Values from experiment

- TiU2 (P6/mmm, AlB2 type): unit cell (measured) a = 4.83 Å
- Cu2ZnSnS4 (I-42m, powder, kesterite): unit cell (measured) a = 5.43 Å, c = 10.85 Å
- CdSeO4(H2O): unit cell (measured) a = 7.68 Å, b = 7.72 Å, c = 8.21 Å
- V6Ni16Si7 (Fm-3m, Th6Mn23 type (G phase)): unit cell (measured) a = 11.15 Å
- C16AsF5 (stage II graphite intercalation compound, hexagonal, nominal composition, intercalant partly AsF6-): unit cell (measured) c = 11.5 Å
- Ca0.97Yb0.03F2.03 (Fm-3m, ceramic, fluorite): unit cell (measured) a = 5.47 Å
- IrSi (MnP type): unit cell (measured) a = 5.58 Å, b = 3.21 Å, c = 6.27 Å
- Tb6Ga3.33S14 (Ce6Al3.33S14 type): unit cell (measured) a = 9.67 Å, c = 6.08 Å
- I (A14 type): unit cell (measured) a = 4.79 Å, b = 7.25 Å, c = 9.77 Å
- NaTaO3 (monoclinic perovskite): unit cell (measured) a = 3.89 Å, b = 3.89 Å, c = 3.89 Å
- YbNiB4 (YCrB4 type, 298 K): unit cell (measured) b = 11.37 Å
- PbNd3Nb6Cl15O6 (powder, cubic): unit cell (measured) a = 14.13 Å
- S (S7, orthorhombic): unit cell (measured) a = 21.77 Å, b = 20.97 Å, c = 6.09 Å
- NiCo2S4 (Fd-3m, spinel): unit cell (measured) a = 9.39 Å
- BaSi2 (orthorhombic BaSi2 type): unit cell (measured) a = 8.94 Å
- Ba(MnO4)2 (orthorhombic): unit cell (measured) a = 14.71 Å, b = 11.81 Å, c = 7.39 Å
- Fe0.9Cu0.1 (powder, bcc, ball-milled supersaturated solid solution, nanocrystalline): unit cell (measured) a = 2.87 Å
- BaAl2Si3O10(H2O)4 (edingtonite): unit cell (measured) a = 9.6 Å, b = 9.7 Å, c = 6.5 Å
- Ca3V2Si3O12 (Ia-3d, garnet, 298 K): unit cell (measured) a = 12.07 Å
- Ge3U (Pm-3m, ordered Cu3Au type): unit cell (measured) a = 4.21 Å
- Ho2Sn2O7 (Fd-3m, pyrochlore): unit cell (measured) a = 10.4 Å
- Ni75.5Al24.5 (Pm-3m, polycrystal, γ', annealed at 1100 C, before deformation): unit cell (measured) a = 3.56 Å
- Ca(BH4)2 (P-4, β): unit cell (measured) a = 6.92 Å, c = 4.35 Å
- AuCu (P4/mmm, L1_0, face-centred tetragonal cell): unit cell (measured) a = 3.98 Å